Measured properties

CuCe3SiS7 (hexagonal, X-ray density from lattice parameters) by measurement -> density 4.69 g/cm³
Pb0.8513Tl0.1487 (296 K) by measurement -> density 11.392 g/cm³
Al2O3 (R-3c, corundum) by measurement -> density 3.987 g/cm³
NH4NO2 (solid, 288 to 298 K) by measurement -> density 1.69 g/cm³